Measurements on V (cubic, polarised along [1-10], along [110], 298 K) yield a transverse speed of sound of 3.011 km/s.
By experiment, one obtains for Na (along [100], 210 K) a transverse speed of sound of 2.41 km/s.
By experiment, one obtains for KF (Fm-3m, polycrystal, rock salt) a transverse speed of sound of 2.55 km/s.
By experiment, one obtains for Mn2SiO4 (Pnma, olivine, Hill average of single-crystal constants, 298 K) a transverse speed of sound of 3.636 km/s.
By experiment, one obtains for Tl3VS4 (I-43m, cubic, polarised along <110>, along [110]) a transverse speed of sound of 1.6 km/s.
By experiment, one obtains for CaMg(CO3)2 (dolomite, isotropic polycrystal average) a transverse speed of sound of 4.16 km/s.
Measurements on Na0.71Ca0.29Al1.29Si2.71O8 (plagioclase, displacement along [001], along [100]) yield a transverse speed of sound of 3.37 km/s.
Measurements on AgI (298 K) yield a transverse speed of sound of 0.88 km/s.
Measurements on RbBr (Fm-3m, rock salt, Hill average of single-crystal constants, 295 K) yield a transverse speed of sound of 1.387 km/s.
Measurements on InSb (F-43m, zincblende, along [111]) yield a transverse speed of sound of 1.87 km/s.
Measurements on Dy yield a transverse speed of sound of 1.7 km/s.
By experiment, one obtains for Ca3Al2Si3O12 (Ia-3d, grossular, Voigt-Reuss-Hill average, 298 K) a transverse speed of sound of 5.43 km/s.
Measurements on W (polarized along [1-10], along [110], 293 K) yield a transverse speed of sound of 2.82 km/s.
By experiment, one obtains for MgAl2O4 (Fd-3m, spinel, natural ordered spinel, isotropic average from single-crystal elastic constants, 943 K) a transverse speed of sound of 5.346 km/s.
By experiment, one obtains for Er a transverse speed of sound of 1.84 km/s.
By experiment, one obtains for Zn (hexagonal, polarised along [001], along [100], 293 K) a transverse speed of sound of 2.31 km/s.